Values from experiment

Pb (commercial chemical lead, 298 K) by measurement -> linear thermal expansion coefficient 29.3 10⁻⁶/K
Ta (bcc, 873 K) by measurement -> linear thermal expansion coefficient 6.7 10⁻⁶/K
Se (hexagonal, 293 K) by measurement -> linear thermal expansion coefficient 36.8 10⁻⁶/K
KI (Fm-3m, rock-salt) by measurement -> linear thermal expansion coefficient 43 10⁻⁶/K
Sn (as-cast, 273 to 373 K) by measurement -> linear thermal expansion coefficient 23 10⁻⁶/K
W (2300 K) by measurement -> linear thermal expansion coefficient 7.26 10⁻⁶/K
CeSn3 (provisional reference values, 500 K) by measurement -> linear thermal expansion coefficient 20 10⁻⁶/K
GeSe2 (amorphous, glass, below Tg, 300 to 500 K) by measurement -> linear thermal expansion coefficient 16 10⁻⁶/K
Si (160 K) by measurement -> linear thermal expansion coefficient 0.65 10⁻⁶/K
MgF2 (polycrystal, Irtran 1) by measurement -> linear thermal expansion coefficient 10.7 10⁻⁶/K
SiO2 (amorphous, bulk) by measurement -> linear thermal expansion coefficient 0.55 10⁻⁶/K
ZrB2 (293 K) by measurement -> linear thermal expansion coefficient 5.2 10⁻⁶/K
Al2O3 (ceramic, 99.9% pure, sintered, 298 to 1273 K) by measurement -> linear thermal expansion coefficient 8 10⁻⁶/K
Ir (100 K) by measurement -> linear thermal expansion coefficient 4.4 10⁻⁶/K
Y3Al5O12 (Ia-3d, garnet, doped with 1 at.% Nd, along [100], 273 to 523 K) by measurement -> linear thermal expansion coefficient 8.2 10⁻⁶/K
Ti2SC (211 MAX phase, along a) by measurement -> linear thermal expansion coefficient 8.6 10⁻⁶/K